Reported measurements

SnS (300 K) | experimental | work function 4.32 eV
Ni ((110) face) | experimental | work function 4.65 eV
W ((116) face) | experimental | work function 4.29 eV
CdTe (polycrystal, approximate, photovoltaic material) | experimental | work function 5.7 eV
Zr0.8U0.2C (apparent (Richardson) work function, fused sample, above 1650 K) | experimental | work function 2.53 eV
SnS2 (300 K) | experimental | work function 4.81 eV
Ho | experimental | work function 3.05 eV
Mo ((110) face, bcc, mean of 3 values) | experimental | work function 5.12 eV
LaB6 ((310) face, effective work function, bulk B/La = 6.09, 1600 K) | experimental | work function 2.42 eV
Ca12Al14O33 (C12A7 cage structure, electride, electron-doped) | experimental | work function 2.1 eV
Pt ((111) face) | experimental | work function 5.91 eV
LaB6 (cubic hexaboride) | experimental | work function 2.74 eV